composition & method & transition pressure [GPa] \\
\hline
CdTe (F-43m, zincblende, to rock-salt (B1) structure) & experiment & 3.4 \\
NaCl (Fm-3m, B1, to B2 structure) & experiment & 29 \\